LiMgBN2 (tetragonal) was studied experimentally, and its unit cell equals a = 3.8 Å, c = 8.92 Å.
As measured, Bi (R-3m, α, rhombohedral, hexagonal axes) is found to have a unit cell of a = 4.55 Å, c = 11.86 Å.
Np (powder, α, orthorhombic, Pmcn setting, 298 K) was studied experimentally, and its unit cell equals a = 4.72 Å.
As measured, AlTlGeS4 (orthorhombic) is found to have a unit cell of a = 11.59 Å, b = 16.5 Å, c = 7.08 Å.
As measured, GeS (GeSe type, 298 K) is found to have a unit cell of b = 3.65 Å, c = 10.44 Å.
As measured, NaCa2Mg5(AlSi7O22)F2 (fluor-edenite (tremolite type)) is found to have a unit cell of a = 9.85 Å, b = 18 Å, c = 5.28 Å.
As measured, Be2Ti (Fd-3m, Cu2Mg type (C15)) is found to have a unit cell of a = 6.45 Å.
As measured, Ba2LaIrO6 is found to have a unit cell of a = 6.05 Å, b = 6.06 Å, c = 8.57 Å.
CuAg7HgPb7Sb24S48 (andreadiniite) was studied experimentally, and its unit cell equals b = 17.03 Å.
CoAl2O4 (Fd-3m, spinel, quenched from 1073 K) was studied experimentally, and its unit cell equals a = 8.11 Å.
As measured, TaC (cubic, reaction layer in SiC/Ta/SiC diffusion-bonded joint) is found to have a unit cell of a = 4.47 Å.
ZnSiAs2 (I-42d, tetragonal) was studied experimentally, and its unit cell equals a = 5.6 Å, c = 10.88 Å.
K2AlF5 (K2AlF5-2, orthorhombic Pbcn, 293 K) was studied experimentally, and its unit cell equals a = 7.18 Å, b = 12.66 Å, c = 9.88 Å.
As measured, SiO2 (powder, tridymite, monoclinic, sand calcined at 1100 C) is found to have a unit cell of a = 18.49 Å, b = 4.99 Å, c = 25.83 Å.
EuGa2P2 (monoclinic, 100 K) was studied experimentally, and its unit cell equals a = 9.28 Å, b = 3.9 Å, c = 12.08 Å.
TiO (NaCl type, defect or distorted structure) was studied experimentally, and its unit cell equals a = 4.18 Å.